Reported measurements

compound & method & band gap [eV] \\
\hline
Si (indirect, bulk, 298 K) & experiment & 1.12 \\
SmS (approximate value) & experiment & 0.1 \\